## SiO2 (quartz)
Experimental results
piezoelectric coefficient d26: 4.6 pC/N

## YCa4O(BO3)3 (298 K)
Experimental results
piezoelectric coefficient d26: 7.8 pC/N